compound & method & effective paramagnetic moment [μB] \\
\hline
UAu3Ni2 (F-43m, polycrystal, AuBe5 type, Curie-Weiss fit above 150 K, for U) & experiment & 3.5 \\